Laboratory data

compound, source, band gap [eV]
"GaN (0 K value from Varshni fit, 0 K)", measured, 3.47
"GaAs (GaAs layers of InGaAs/GaAs quantum well sample, photoreflectance, 300 K)", measured, 1.43
Si (indirect), measured, 1.16
"WO3 (film, electronic gap at the surface, polycrystalline film, UPS/IPES)", measured, 3.28
"HgIn2Te4 (I-42m, ordered vacancy compound, direct, E perpendicular to c, polarized absorption and electroreflectance)", measured, 0.96
"GaAs (F-43m, zincblende, direct, approximate, from emission photon energy)", measured, 1.42
CuGaSe2 (listed with 7.7 K photoluminescence data), measured, 1.69
"Ga0.05In0.95As (direct, n = 1e17 to 4e17 cm-3, optical absorption and luminescence, 77 K)", measured, 0.45
Si (p-type electrode), measured, 1.1
KSmSiS4 (monoclinic), measured, 2.4
"TlCl (Pm-3m, CsCl structure, indirect, X6+ to R6-, 4.2 K)", measured, 3.25
V2O5 (300 K), measured, 2.5
"In0.09Ga0.91N (film, n-type, MOVPE on sapphire, photoluminescence, 298 K)", measured, 3.0
"InAs (0 K value from Varshni fit, 0 K)", measured, 0.41
"ZnO (hexagonal (C6v), direct)", measured, 3.44
As2Te3 (298 K), measured, 1.0
"ZnSiAs2 (I-42d, chalcopyrite, 298 K)", measured, 1.7
"Ru2Ge3 (polycrystal, high-temperature modification (h), thermal gap, resistivity vs temperature, 800 to 1100 K)", measured, 0.34
"MgO (rocksalt, 300 K)", measured, 7.77
"CdSiAs2 (I-42d, chalcopyrite, conduction minimum at Gamma)", measured, 1.55
Cs2AgBiBr6 (indirect), measured, 1.95
"SiC (P63mc, 6H, excitonic gap, 4.2 K)", measured, 3.02
"OsSi (approximate, from high-temperature resistivity, electrical resistivity)", measured, 0.34
"PbS (halite, 0 K)", measured, 0.28